Values from experiment

composition, source, shear modulus [GPa]
"Sc2O3 (cubic, 293 K)", measured, 90
"La (P63/mmc, dhcp)", measured, 14.9
Mg1.82Fe0.18SiO4 (wadsleyite (β)), measured, 105.66
"NaBrO3 (cubic, Hill average of single-crystal constants, adiabatic, 300 K)", measured, 16.69
"CaO (lime, 298 K)", measured, 81.2
"Ni2SiO4 (Fd-3m, spinel, 298 K)", measured, 106
Gd, measured, 22.77
Cd, measured, 24.12
"C60 (Fm-3m, fcc, 298 K)", measured, 3.75
Fe (298 K), measured, 80.65
RbMnF3 (perovskite), measured, 34
Ca, measured, 7.35
"TlCdF3 (Pm-3m, cubic perovskite, Hill average of single-crystal elastic constants, 298 K)", measured, 22.77
Ti (293 K), measured, 43.8
Fe (298 K), measured, 81
"Zn (P63/mmc, hcp)", measured, 37.3